{"formula": "SnO2 (cassiterite, mean value for mineral)", "source": "measured", "transverse speed of sound [km/s]": 3.4}
{"formula": "MgSiO3 (polycrystal, orthopyroxene)", "source": "measured", "transverse speed of sound [km/s]": 4.99}
{"formula": "InSb (polarized along [1-10], along [110], 293 K)", "source": "measured", "transverse speed of sound [km/s]": 1.61}
{"formula": "CsI (Pm-3m, polycrystal, CsCl structure, derived from elastic constants and density, VRH average)", "source": "measured", "transverse speed of sound [km/s]": 1.267}
{"formula": "BaSO4 (barite, isotropic polycrystal average)", "source": "measured", "transverse speed of sound [km/s]": 2.22}
{"formula": "Cs2S2O6 (hexagonal, Hill average of single-crystal constants, 293 K)", "source": "measured", "transverse speed of sound [km/s]": 1.479}
{"formula": "GeO2 (polycrystal, α-quartz)", "source": "measured", "transverse speed of sound [km/s]": 2.55}
{"formula": "NH4H2PO4 (along [100])", "source": "measured", "transverse speed of sound [km/s]": 1.83}